{"formula": "Co (hexagonal, in the basal plane, 293 to 768 K)", "source": "lab-measured", "linear thermal expansion coefficient [10⁻⁶/K]": 13}